Reported measurements

composition & method & saturation moment per atom [μB] \\
\hline
La2Fe14B (4.2 K) & experiment & 1.8 \\
Dy (saturation moment of metal) & experiment & 10.2 \\
Gd3Fe28.4V0.6 (C2/m, powder, 4.2 K) & experiment & 1.05 \\
Fe0.875Os0.125 (extrapolated to 0 K) & experiment & 0.69 \\
Gd3Fe5O12 (Ia-3d, polycrystal, garnet, at 0 K) & experiment & 0.8 \\
Y3Fe62B14 (amorphous, printed per Fe, 4 K) & experiment & 1.61 \\
La0.60Ba0.40Fe0.02Mn0.98O3 (perovskite, maximum field 2 T, 10 K) & experiment & 0.652 \\
Cu0.071Cr0.944Fe1.985O4 (Fd-3m, spinel, 10 K) & experiment & 0.2997 \\